Reported measurements

[measured] Pb11CrO16 (P6322, at 589 nm, santanaite, in the basal plane): refractive index = 2.3
[measured] GaP (at 225.4 nm): refractive index = 1.5
[measured] CsMnCl3 (R-3m, at 629 nm, I, along c): refractive index = 1.7
[measured] Li2SO4(H2O) (at 1709 nm, least principal value, 298 K): refractive index = 1.4